Measured properties

| composition | Young's modulus [GPa], measured |
|---|---|
| SiO2 (amorphous, silica glass fiber, 100 um diameter) | 69 |
| TaC (preferred value) | 538 |